Reported measurements

Researchers measured Pd (printed as electrical conductivity, 293 K) and found that its resistivity is 9.8 μΩ cm.
Researchers measured MoSi2 (heating-element material, 293 K) and found that its resistivity is 40 μΩ cm.
Researchers measured Pb (273 to 373 K) and found that its resistivity is 21 μΩ cm.
When Cr (973.2 K) is measured, the resistivity is 47 μΩ cm.
When CrTa3S6 (layered crystal, 298 K) is measured, the resistivity is 590 μΩ cm.
Researchers measured Nb (electron-beam melted, 273 K) and found that its resistivity is 13 μΩ cm.
Researchers measured Pd0.95Cr0.05 and found that its resistivity is 25 μΩ cm.
Researchers measured Sr (Fm-3m, fcc, 300 K) and found that its resistivity is 14 μΩ cm.